Reported measurements

Experiment gives YAlO3 (Ce-doped) a refractive index of 1.95.
Experiment gives ZnS (P63mc, at 1000 nm, wurtzite, in the basal plane) a refractive index of 2.301.
Experiment gives MgO (average value) a refractive index of 1.74.
Experiment gives Na2Ca3Si6O16 (at 589 nm, orthorhombic, middle principal value) a refractive index of 1.57.
Experiment gives Ca(VO3)2(H2O)4 (P-1, at 589 nm, rossite, middle principal value) a refractive index of 1.783.
Experiments find that Be3Al2Si6O18 (at 589 nm, beryl, approximate, in the basal plane) has a refractive index of 1.581.
Experiment gives Se (at 10000 nm, trigonal, constant from 9 to 23 um, along c, 300 K) a refractive index of 3.58.
Experiment gives NaNO2 (at 588.9 nm, along b) a refractive index of 1.412.
Experiment gives K2Mg(SO4)2(H2O)4 (at 589 nm, leonite, least principal value) a refractive index of 1.478.
Experiments find that TiO2 (I41/amd, powder, anatase, pigment, visible) has a refractive index of 2.55.
Experiments find that NaHSi2O4(OH)2(H2O)2 (Pmna, at 589 nm, kanemite, middle principal value) has a refractive index of 1.47.
Experiments find that ThSiO4 (at 589 nm, huttonite, greatest principal value) has a refractive index of 1.922.
Experiments find that NH4ZnF3 (at 589 nm, along c) has a refractive index of 1.481.
Experiment gives ZrSiO4 (at 589 nm, zircon, blue and colorless gem, least principal value) a refractive index of 1.92.
Experiments find that Si (at 2554 nm, 104 K) has a refractive index of 3.4117.
Experiments find that Ca2B6O11(H2O)13 (at 589 nm, inyoite, least principal value) has a refractive index of 1.492.